Laboratory data

- Ba4In8Sb16 (approximate): band gap (measured) 0.1 eV
- AlP (F-43m, zincblende, indirect, X valley, recommended value, low-temperature limit of Varshni fit): band gap (measured) 2.52 eV